Laboratory data

## Tl2S3 (amorphous, in nitrogen flow)
Experimental results
melting point: 260 °C

## SrZrO3 (cubic perovskite)
Experimental results
melting point: 2800 °C

## TaC (face centered cubic)
Experimental results
melting point: 3780 °C

## Ni (approximate, 99% pure)
Experimental results
melting point: 1450 °C

## Cs2Hg6S7 (P42nm, tetragonal)
Experimental results
melting point: 586 °C

## PbF2
Experimental results
melting point: 823 °C

## W2C (hexagonal)
Experimental results
melting point: 2780 °C

## PuC
Experimental results
melting point: 1650 °C

## YbFeO3 (approximate)
Experimental results
melting point: 1690 °C

## PdBe
Experimental results
melting point: 1460 °C

## Na3WO4F (incongruent)
Experimental results
melting point: 693 °C

## GeAs
Experimental results
melting point: 737 °C

## AgInTe2
Experimental results
melting point: 677 °C

## SnS2
Experimental results
melting point: 869 °C